MnPtF6 (R-3, powder, LiSbF6 type) | experimental | unit cell a = 5.09 Å, c = 14.23 Å
AlPO4 (berlinite (trigonal)) | experimental | unit cell a = 4.943 Å
Zn(PO3)2 (polymorph with the long 16.36 A c axis) | experimental | unit cell a = 7.644 Å, b = 7.618 Å, c = 16.355 Å
Hg3Tl4As8Sb2S20 (vrbaite) | experimental | unit cell c = 11.287 Å
Ba2ZnS3 (orthorhombic) | experimental | unit cell b = 12.65 Å
MgSiO3 (protoenstatite, orthorhombic) | experimental | unit cell a = 9.25 Å, b = 8.74 Å, c = 5.32 Å
Mo2C (hexagonal close-packed, L'3) | experimental | unit cell a = 3.004 Å, c = 4.722 Å
MoC (P-6m2, WC type, 298 K) | experimental | unit cell a = 2.898 Å, c = 2.809 Å
NbSe2 (trigonal prismatic coordination) | experimental | unit cell a = 3.442 Å
Ca0.82Fe0.18SiO3 (ferrobustamite, natural sample, triclinic A-1 cell, Z = 12) | experimental | unit cell a = 7.862 Å, b = 7.253 Å, c = 13.967 Å
AlAsO4 (trigonal, 773 K) | experimental | unit cell a = 5.067 Å, c = 11.258 Å
Cu2MgSnSe4 (tetragonal) | experimental | unit cell a = 5.721 Å, c = 11.435 Å
ThS (Fm-3m, NaCl type) | experimental | unit cell a = 5.67 Å
UO2 (synthetic) | experimental | unit cell a = 5.47 Å
ZnS (F-43m, 3C) | experimental | unit cell a = 5.412 Å
BeS (F-43m, zinc blende, 298 K) | experimental | unit cell a = 4.863 Å
Li10GeP2S12 (tetragonal, 298 K) | experimental | unit cell a = 8.719 Å, c = 12.639 Å
Ti2.05S4 (cubic defect spinel (C-TiS2), copper fully removed from CuTi2S4) | experimental | unit cell a = 9.75 Å
(NH4)2As2F8O2 | experimental | unit cell a = 5.09 Å, b = 6.26 Å, c = 13.89 Å
Al8FeMg3Si6 (P-62m, π) | experimental | unit cell a = 6.63 Å, c = 7.94 Å
BaTh2Fe4As4(N0.7O0.3)2 (I4/mmm, 12442 type) | experimental | unit cell a = 3.989 Å, c = 29.853 Å
Cu (Fm-3m, fcc) | experimental | unit cell a = 3.615 Å
NdPd2Ge (YPd2Si type) | experimental | unit cell a = 7.598 Å, b = 6.992 Å, c = 5.719 Å
Ba3FeRu2O9 (P63/mmc) | experimental | unit cell a = 5.726 Å